Values from experiment

## NaAlSi2O6 (jadeite (pyroxene))
Experimental results
longitudinal speed of sound: 8.76 km/s

## Cu (298 K)
Experimental results
longitudinal speed of sound: 5.01 km/s

## Co2SiO4 (isotropic average from elastic moduli, 700 K)
Experimental results
longitudinal speed of sound: 6.86 km/s

## RbCdF3 (Pm-3m, perovskite (cubic), Hill average from single-crystal constants, 298 K)
Experimental results
longitudinal speed of sound: 4.387 km/s

## LiTaO3 (along c)
Experimental results
longitudinal speed of sound: 6.1607 km/s

## Mg2SiO4 (olivine, Hill average of single-crystal constants, 298 K)
Experimental results
longitudinal speed of sound: 8.581 km/s

## SiO2 (amorphous, film, PECVD film, 600 nm thick, 298 K)
Experimental results
longitudinal speed of sound: 5.85 km/s

## SiC (ceramic, sintered, 1273 K)
Experimental results
longitudinal speed of sound: 11.57 km/s

## SiO2 (amorphous, fused quartz, isotropic glass)
Experimental results
longitudinal speed of sound: 5.96 km/s

## SiO2 (amorphous, fused quartz)
Experimental results
longitudinal speed of sound: 5.93 km/s

## Mg0.8Fe0.2SiO3 (enstatite (pyroxene))
Experimental results
longitudinal speed of sound: 7.8 km/s

## LiBaF3 (Hill average of single-crystal constants, 293 K)
Experimental results
longitudinal speed of sound: 5.082 km/s

## SiO2 (quartz, Voigt-Reuss-Hill average from single-crystal elastic constants)
Experimental results
longitudinal speed of sound: 6.08 km/s

## Cu
Experimental results
longitudinal speed of sound: 4.72 km/s

## Ba2NaNb5O15 (along c)
Experimental results
longitudinal speed of sound: 6.2 km/s

## NaClO3 (along [100], 293 K)
Experimental results
longitudinal speed of sound: 4.47 km/s